formula & method & activation energy of diffusion [kJ/mol] \\
\hline
Ti (β, chemical diffusion, for N, 1173 to 1843 K) & experiment & 141.6 \\
Fe (γ (fcc), for C) & experiment & 147 \\
Pb (Fm-3m, fcc, for Pb) & experiment & 102 \\
Fe0.8514Ni0.1486 (polycrystal, for Fe, 1298 to 1548 K) & experiment & 286.5 \\
UO2 (from apparent diffusivity, >90% dense, reactor irradiated, for Te, 1723 to 2023 K) & experiment & 481 \\
Pr (Im-3m, β, bcc, at the melting temperature, for Pr) & experiment & 124 \\
Zr (P63/mmc, alpha, for N) & experiment & 231 \\
Be (for Cu, in the basal plane, 693 to 1273 K) & experiment & 193 \\
U (for Cu, 1060 to 1312 K) & experiment & 100.73 \\
Al (interdiffusion, 0 to 0.2 at% Cu, for Cu, 778 to 908 K) & experiment & 130.1 \\
TaC (for W, 2403 to 2573 K) & experiment & 595 \\
Au0.5Ni0.5 (polycrystal, for Au) & experiment & 181.7 \\
Co0.8Ni0.2 (polycrystal, paramagnetic region, for Co, 1363 to 1519 K) & experiment & 297.3 \\
Al (for Co, 602 to 897 K) & experiment & 168 \\
Ni (chemical diffusion, 0-5 at% W, for W, 1373 to 1573 K) & experiment & 295 \\
KAlSi3O8 (sanidine, average of several, for He) & experiment & 94 \\